Values from experiment

composition & method & Debye temperature [K] \\
\hline
Al (from low-temperature heat capacity, calorimetric) & experiment & 428 \\
Cr (Im-3m, α, bcc) & experiment & 585 \\
GaAs (calorimetric, 350 K) & experiment & 364 \\
Ca (Debye-function fit to heat capacity data, calorimetric) & experiment & 226 \\
Nb0.04Ti0.96 (0 K) & experiment & 340 \\
InP (F-43m, zincblende, 300 K) & experiment & 321 \\
LaRhSi3 (calorimetric) & experiment & 357 \\
Na (from elastic constants, T to 0 K, elastic) & experiment & 147 \\